In the laboratory, Sc (298 K) shows a Seebeck coefficient of -9.8 μV/K.

According to lab measurements, Ba7.93Ga17.13Si28.72 (1.1e+21 carriers per cm³, 298 K) has a Seebeck coefficient of -50 μV/K.

According to lab measurements, Bi (300 K) has a Seebeck coefficient of -65 μV/K.

In the laboratory, Pb0.995Sn0.005Te0.997I0.003 (Fm-3m, 6.1e+19 carriers per cm³, rock-salt, n-type, iodine-doped, 298 K) shows a Seebeck coefficient of -51.3 μV/K.

According to lab measurements, In (300 K) has a Seebeck coefficient of 1.68 μV/K.

According to lab measurements, YBa2Cu3O7 (ceramic, approximate value, 300 K) has a Seebeck coefficient of 5 μV/K.

In the laboratory, W (polycrystal, 1400 K) shows a Seebeck coefficient of 19 μV/K.

According to lab measurements, PbNi0.01Se (polycrystal, 3.4e+19 carriers per cm³, face-centred cubic, n-type, 300 K) has a Seebeck coefficient of -66 μV/K.

In the laboratory, In (tetragonal, 273 K) shows a Seebeck coefficient of 1.2 μV/K.

According to lab measurements, Ba8Ga16Sn30 (1e+19 carriers per cm³, type I clathrate, p-type, approximate typical value, 300 K) has a Seebeck coefficient of 300 μV/K.

In the laboratory, La0.2Y0.8B6 (ceramic, 1.1e+22 carriers per cm³) shows a Seebeck coefficient of -4.91 μV/K.

According to lab measurements, Ba8Ga15Si31 (5.6e+20 carriers per cm³, 298 K) has a Seebeck coefficient of -65 μV/K.

In the laboratory, Tb (100 K) shows a Seebeck coefficient of -1.6 μV/K.

In the laboratory, InAs0.8P0.2 (polycrystal, n-type, carriers 5e16 to 5e17 per cm3, 773 K) shows a Seebeck coefficient of -285 μV/K.

In the laboratory, CeB6 (maximum of S(T), Kondo lattice, 9 K) shows a Seebeck coefficient of 265 μV/K.

In the laboratory, Pt (293 K) shows a Seebeck coefficient of -4.7 μV/K.

According to lab measurements, Hf (older Pb reference scale, 80 K) has a Seebeck coefficient of 0 μV/K.

According to lab measurements, Cs (Im-3m, bcc, 293.15 K) has a Seebeck coefficient of 0.2 μV/K.

In the laboratory, CsBi4Te6 (n-type, doped with 1.0% Te; peak value; carrier density 1.16e19 at 27 K to 1.48e19 per cm3 at 267 K, 167 K) shows a Seebeck coefficient of -101 μV/K.

According to lab measurements, VN0.93 has a Seebeck coefficient of -2 μV/K.

According to lab measurements, Y (older Pb reference scale, in the basal plane, 80 K) has a Seebeck coefficient of -4.5 μV/K.

In the laboratory, Zr (orientation average, 273 K) shows a Seebeck coefficient of 9.5 μV/K.

According to lab measurements, Cu2SnTe3 (p-type sample, 300 K) has a Seebeck coefficient of 30 μV/K.

According to lab measurements, CuCr2Se4 (Fd-3m, spinel, 298 K) has a Seebeck coefficient of 16 μV/K.

According to lab measurements, CuAlO2 (film, 1.2e+18 carriers per cm³, delafossite, p-type, sputtered, annealed 90 min, oxygen-excess CuAlO2.10, 300 K) has a Seebeck coefficient of 230 μV/K.

In the laboratory, Sb2Te3 (film, 2.8e+19 carriers per cm³, p-type, in film plane, mixed (00l) + (1011) orientation, 298 K) shows a Seebeck coefficient of 125 μV/K.

According to lab measurements, Th (1500 K) has a Seebeck coefficient of -10.4 μV/K.

According to lab measurements, Pd (1500 K) has a Seebeck coefficient of -46.4 μV/K.

In the laboratory, Mg2Si (1.7e+20 carriers per cm³, n-type, doped, nominal composition) shows a Seebeck coefficient of -73 μV/K.

According to lab measurements, V5O9 (metallic phase above the metal-semiconductor transition, rounded characteristic value) has a Seebeck coefficient of -20 μV/K.

In the laboratory, Pt (673 K) shows a Seebeck coefficient of -13.1 μV/K.

In the laboratory, Fe2VAl0.95Si0.05 (approximate value, near 300 K, 300 K) shows a Seebeck coefficient of -130 μV/K.